By experiment, one obtains for Si (maximum, equilibrium, for P) a solid solubility of 1.5e+21 per cm³.
Measurements on TiO2 (rutile, maximum, interstitial, for Li) yield a solid solubility of 2.5e+19 per cm³.
By experiment, one obtains for SiC (maximum, doped during sublimation growth, for As) a solid solubility of 5e+16 per cm³.
Measurements on SiC (P63mc, 4H, maximum, grown by LTLPE, for Al) yield a solid solubility of 7e+20 per cm³.
By experiment, one obtains for Si (for N) a solid solubility of 4.5e+15 per cm³.
Measurements on SiC (P63mc, 6H, maximum, above 2500 C, for Li) yield a solid solubility of 1.2e+18 per cm³.